Experiment gives Bi0.3Zr0.7 a superconducting temperature of 1.5 K.
Experiments find that PbMo6S8 (ceramic, Chevrel phase) has a superconducting temperature of 13 K.